[measured] VO2 (rutile, metallic phase, free-carrier contribution excluded, along c, 353 K): electronic permittivity = 9
[measured] CdSe (P63mc, wurtzite): electronic permittivity = 6.4
[measured] AgCl (Fm-3m, NaCl type): electronic permittivity = 4.04
[measured] ZnO (along c, 300 K): electronic permittivity = 3.75
[measured] CaTiO3 (300 K): electronic permittivity = 6
[measured] NaBr (low temperature): electronic permittivity = 2.64
[measured] GaS (P63/mmc, hexagonal, along c): electronic permittivity = 5.3
[measured] BaF2: electronic permittivity = 2.1
[measured] LiI (low temperature): electronic permittivity = 3.89
[measured] C (Fd-3m, diamond, square of refractive index): electronic permittivity = 5.76
[measured] KI (square of refractive index): electronic permittivity = 2.62
[measured] KBr (squared refractive index extrapolated from visible to infinite wavelength): electronic permittivity = 2.35
[measured] GeTe (2e+20 carriers per cm³, p-type): electronic permittivity = 35
[measured] TiO2 (I41/amd, anatase, along c): electronic permittivity = 5.41
[measured] GaP: electronic permittivity = 9.07
[measured] KH2PO4 (at 500 nm, square of index near 500 nm, not long-wavelength limit, along c): electronic permittivity = 2.16
[measured] GaAs (300 K): electronic permittivity = 11.1
[measured] AgBr (low temperature): electronic permittivity = 4.68
[measured] KI (4 K): electronic permittivity = 2.62
[measured] InN (P63mc, wurtzite, averaged over three Cartesian directions): electronic permittivity = 8.4
[measured] Cd3As2 (α): electronic permittivity = 16
[measured] BeO: electronic permittivity = 3
[measured] In2O3 (film, Sn-doped): electronic permittivity = 3.95
[measured] LiCl (square of refractive index): electronic permittivity = 2.75
[measured] SrO (square of refractive index, labelled sodium D line): electronic permittivity = 3.31
[measured] KNiF3 (Pm-3m, cubic perovskite): electronic permittivity = 2.3
[measured] LiI (squared refractive index extrapolated from visible to infinite wavelength): electronic permittivity = 3.55
[measured] KCl (Fm-3m, NaCl type): electronic permittivity = 2.1